Values from experiment

NaAlSi2O6 (polycrystal, at 589 nm, jadeite, approximate, mean value for natural gem material) was studied experimentally, and its refractive index equals 1.66.

ZrO2 (film, evaporated at 2.6e-3 Pa, substrate 30 C) was studied experimentally, and its refractive index equals 1.9.